[measured] K2WO4 (monoclinic): monoclinic angle β = 115.96 °
[measured] Eu2O3 (B-type): monoclinic angle β = 99.98 °
[measured] Na3Sr(PO4)(CO3) (crawfordite): monoclinic angle β = 90 °
[measured] Ba2CaCoV2F14 (BaMnGaF7 type): monoclinic angle β = 91.49 °
[measured] Ce4B2N5 (monoclinic): monoclinic angle β = 129.7 °
[measured] Nd2O3 (monoclinic high-temperature modification): monoclinic angle β = 100.45 °
[measured] K0.58Na0.42AlSi3O8 (monoclinic feldspar): monoclinic angle β = 116.09 °
[measured] Ca2AlNbO6: monoclinic angle β = 89.95 °
[measured] Lu2CoMnO6 (double perovskite): monoclinic angle β = 89.57 °
[measured] Ca4Al4Si4O6(OH)24(H2O)3 (vertumnite, 2M polytype): monoclinic angle β = 119.72 °
[measured] KCeSiS4 (powder, monoclinic): monoclinic angle β = 107.7 °
[measured] H2MoO3: monoclinic angle β = 94.6 °
[measured] KFe(SO4)2(H2O)4 (goldichite): monoclinic angle β = 101.7 °
[measured] NaInBP2O8(OH) (monoclinic): monoclinic angle β = 94.1 °
[measured] Fe5H2(PO4)4(H2O)4 (hureaulite type, 173 K): monoclinic angle β = 96.23 °
[measured] Rb0.30MoO3 (blue bronze, I-centred monoclinic cell): monoclinic angle β = 93.87 °